## Mg3Si4O10(OH)2 (talc, monoclinic)
Experimental results
unit cell: a = 5.26 Å, b = 9.1 Å, c = 18.81 Å

## Ca2MgWO6
Experimental results
unit cell: a = 5.425 Å, b = 5.551 Å, c = 7.722 Å